{"formula": "MgO (powder, fine-grained sample, 373 K)", "source": "measured", "linear thermal expansion coefficient [10⁻⁶/K]": 11.9}
{"formula": "Al2O3 (α)", "source": "measured", "linear thermal expansion coefficient [10⁻⁶/K]": 8.8}
{"formula": "CrOCl (FeOCl type, along a, 78 to 300 K)", "source": "measured", "linear thermal expansion coefficient [10⁻⁶/K]": 3}
{"formula": "Pt (373 to 673 K)", "source": "measured", "linear thermal expansion coefficient [10⁻⁶/K]": 9.54}